Cs6Te(MoO4)6(H2O)7 (at 589 nm, greatest principal value) by measurement -> refractive index 1.8
CaNdAlO4 (at 589 nm, greatest principal value) by measurement -> refractive index 2